| compound | work function [eV], experimental |
|---|---|
| Pt | 5.2 |